Reported measurements

Task: give the experimental result for Na2S (298 K).
Answer: formation enthalpy -366 kJ/mol

Q: What formation enthalpy has been measured for BaF2 (Fm-3m, fluorite, 298 K)?
A: -1200 kJ/mol.

Q: What formation enthalpy has been measured for GeSe (298.15 K)?
A: -50 kJ/mol.

Q: What formation enthalpy has been measured for UO2Cl2 (298 K)?
A: -1260 kJ/mol.